- SiO (film, for wavelengths 1000-2000 nm): refractive index (lab-measured) 1.9
- Si (at 500 nm): refractive index (lab-measured) 4.3
- Ca2P2O7 (anisotropic crystal): refractive index (lab-measured) 1.6
- Fe2TiO5 (Cmcm, at 671 nm, pseudobrookite, natural crystal, greatest principal value): refractive index (lab-measured) 2.4
- C (Fd-3m, at 644 nm, diamond): refractive index (lab-measured) 2.4
- Gd(BrO3)3(H2O)9 (at 589 nm, least principal value): refractive index (lab-measured) 1.6
- NaAlSi3O8 (at 589 nm, albite, least principal value): refractive index (lab-measured) 1.5
- Eu2O3 (Ia-3, at 589 nm, C): refractive index (lab-measured) 2
- Zn (at 640 nm, along c): refractive index (lab-measured) 3
- ZnS (at 894 nm): refractive index (lab-measured) 2.3
- CoSO4(H2O)6 (at 589 nm, along c): refractive index (lab-measured) 1.5
- Mg (at 589 nm): refractive index (lab-measured) 0.37
- PbTe (at 4133 nm): refractive index (lab-measured) 6
- TiO2 (powder, rutile, pigment): refractive index (lab-measured) 2.8
- H2O (at 486 nm, ice, in the basal plane): refractive index (lab-measured) 1.3
- LaF3 (at 435.83 nm, hexagonal, along c): refractive index (lab-measured) 1.6